As measured, SrF2 (diffraction) is found to have a Debye temperature of 309 K. Tb (low-temperature limit) was studied experimentally, and its Debye temperature equals 177 K. As measured, Si (Fd-3m, diamond, 298 K) is found to have a Debye temperature of 692 K. As measured, As (limit T to 0 K, calorimetric) is found to have a Debye temperature of 282 K. NaCl (from low-temperature heat capacity at T, calorimetric, 15 K) was studied experimentally, and its Debye temperature equals 297 K. As measured, KCl (cubic) is found to have a Debye temperature of 235 K. Zr (low-temperature value) was studied experimentally, and its Debye temperature equals 291 K. As measured, Li (low-temperature limit, calorimetric) is found to have a Debye temperature of 344 K. As measured, Fe0.92O (elastic, 298 K) is found to have a Debye temperature of 440 K. Zn (from room-temperature elastic constants, elastic, 298 K) was studied experimentally, and its Debye temperature equals 306 K. Th (elastic, 0 K) was studied experimentally, and its Debye temperature equals 163 K. As measured, Hg (solid, low temperature, calorimetric) is found to have a Debye temperature of 69 K. As measured, Ba6Ge25 (clathrate type-IX) is found to have a Debye temperature of 255 K. As measured, Zn is found to have a Debye temperature of 309 K. Au (from data above 16 K, calorimetric) was studied experimentally, and its Debye temperature equals 165 K. As measured, Kr (solid, effective value at T near half the Debye temperature, calorimetric) is found to have a Debye temperature of 60 K.